Laboratory data

| compound | isomer shift [mm/s], measured |
|---|---|
| (BrF2)(AuF4) (relative to Au/Pt source at 4.2 K, for Au, 4.2 K) | -0.69 |
| FeOOH (powder, lepidocrocite (γ), relative to α-Fe; in mixture with magnetite, for Fe, 150 K) | 0.5 |
| Fe2TiO5 (powder, monoclinic, against iron metal, prepared at 800 °C for 4 h in chlorine, possible Cl substitution, for Fe, 298 K) | 0.36 |
| YSr2Cu2.7Fe0.3O7 (relative to alpha-Fe; doublet I, square-planar Cu(1) site; oxygen content nominal, for Fe, 298 K) | 0.16 |
| Fe20Sb16O48S4 (apuanite, Fe2+, relative to metallic iron at 298 K, for Fe, 298 K) | 0.99 |
| Co2SnV (relative to BaSnO3 source at room temperature, for Sn, 293 K) | 1.38 |
| FeOOH (Pnma, powder, goethite, centre shift, relative to Rh, for Fe, 400 K) | 0.199 |
| Au (against Pt source at 4.2 K, for Au) | -1.223 |